- C3N4 (powder, graphitic (g-C3N4), 1s, pyridinic N component; adventitious C 1s at 284.6 eV, for N): core-level binding energy (measured) 398.3 eV
- BaCO3 (powder, 1s, for C): core-level binding energy (measured) 289.1 eV
- InAs (4d, relative to valence-band maximum, for In): core-level binding energy (measured) 17.23 eV
- Au (film, 4f, value used as calibration reference, for Au): core-level binding energy (measured) 84 eV
- Lu (4p3/2, for Lu): core-level binding energy (measured) 359 eV
- Rb (3p1/2, for Rb): core-level binding energy (measured) 248 eV
- C3N4 (powder, graphitic, 1s, C-N=C in CN heterocycle, adventitious C 1s at 284.8 eV, for N, 298 K): core-level binding energy (measured) 398.6 eV
- Cu (3p3/2, relative to Fermi level, for Cu): core-level binding energy (measured) 75.1 eV
- Fe3(PO4)2(H2O)8 (powder, vivianite, 1s, P-O component, partly oxidised sample, C 1s at 284.6 eV, for O): core-level binding energy (measured) 531.5 eV
- K2Fe4O7 (powder, 2p1/2, for Fe): core-level binding energy (measured) 724.2 eV
- ZrO2 (tetragonal, 3d3/2, for Zr): core-level binding energy (measured) 184.7 eV
- Te (4d5/2, for Te): core-level binding energy (measured) 40.31 eV
- U (4f7/2, for U): core-level binding energy (measured) 377 eV
- LiNi0.79Co0.1Mn0.1Cr0.01O2 (R-3m, powder, α-NaFeO2 type, 2p3/2, fitted Ni3+ component, C 1s at 284.6 eV, for Ni): core-level binding energy (measured) 856 eV
- RbI (4p, relative to vacuum, charging corrected, for Rb): core-level binding energy (measured) 18.8 eV
- Yb (3s, for Yb): core-level binding energy (measured) 2397 eV
- SeO2 (3d5/2, for Se): core-level binding energy (measured) 59.4 eV
- Cu (film, fcc, 2p, wide survey spectrum, electroless coating, for Cu): core-level binding energy (measured) 934 eV
- Yb2O3 (4d3/2, for Yb): core-level binding energy (measured) 201 eV
- SbSI ((110) face, 2p1/2, C 1s at 284.5 eV, for S, 293 K): core-level binding energy (measured) 162 eV
- Nd (3s, for Nd): core-level binding energy (measured) 1576 eV
- Sm (4d, for Sm): core-level binding energy (measured) 130 eV
- Ga (3d3/2, relative to Fermi level, for Ga): core-level binding energy (measured) 18.7 eV
- MoO3 (powder, α, orthorhombic, 3d5/2, for Mo): core-level binding energy (measured) 232.6 eV